compound & method & unit cell \\
\hline
Ba(Ba0.5W0.5)O3 (perovskite, (NH4)3FeF6 type) & experiment & a = 8.6 Å \\
EuBa2Cu3O6.64 (powder, 293 K) & experiment & a = 3.856 Å, b = 3.904 Å, c = 11.745 Å \\
Mg3Si4O10(OH)2 (talc 2M) & experiment & a = 5.28 Å, b = 9.15 Å, c = 18.92 Å \\
RbPbPS4 (orthorhombic, above the 182-184 K transition, 298 K) & experiment & a = 17.486 Å, b = 6.713 Å, c = 6.419 Å \\
SmBa2Cu3O6.64 (tetragonal, annealed under vacuum at 450 C) & experiment & a = 3.884 Å, c = 11.822 Å \\
Mn7Zn4(AsO4)2(SiO4)2(OH)8 (kolicite) & experiment & a = 18.59 Å, b = 8.789 Å, c = 12.04 Å \\
PaC (Fm-3m, NaCl type) & experiment & a = 5.067 Å \\
NiSO4(H2O)7 (orthorhombic) & experiment & a = 11.86 Å, b = 12.08 Å, c = 6.81 Å \\
Ca0.4Sr0.6Fe11.7La0.3O19 (P63/mmc, ceramic, magnetoplumbite) & experiment & a = 5.896 Å, c = 23.137 Å \\
Rb5Si46 (Pm-3n, powder, type I clathrate) & experiment & a = 10.27 Å \\
Ca3(SO4)Ge(OH)6(CO3)(H2O)12 (carraraite) & experiment & a = 11.056 Å, c = 10.629 Å \\
Ba8Ni3Si43 (Pm-3n, type-I clathrate, 298 K) & experiment & a = 10.295 Å \\
Ca9In(PO4)7 (trigonal, low-temperature modification) & experiment & c = 37.26 Å \\
Ga2Se3 (F-43m, α, zincblende, sharp diffraction component) & experiment & a = 5.426 Å \\
KFeAs2O7 & experiment & a = 7.662 Å, b = 8.402 Å, c = 10.1 Å \\
Tm(OH)3 (P63/m) & experiment & a = 6.233 Å, c = 3.501 Å \\
Ag8SnSe6 (β', cubic or pseudocubic cell, symmetry uncertain, 298 K) & experiment & a = 11.07 Å \\
WB4 (hexagonal) & experiment & a = 5.202 Å, c = 6.333 Å \\
Ba(Co0.5W0.5)O3 (perovskite, (NH4)3FeF6 type) & experiment & a = 8.098 Å \\
Pb5(VO4)3Cl (P63/m, vanadinite) & experiment & a = 10.323 Å, c = 7.346 Å \\
IrAs2 (arsenopyrite, 298 K) & experiment & b = 6.071 Å \\
LiNiO2 (R-3m, powder, α-NaFeO2 type, 2.0% Ni in Li layer) & experiment & a = 2.877 Å, c = 14.199 Å \\
Zn5(OH)8(NO3)2(H2O)2 & experiment & a = 19.48 Å, b = 6.238 Å, c = 5.517 Å \\
CsCuCl3 (hexagonal) & experiment & a = 7.216 Å, c = 18.178 Å \\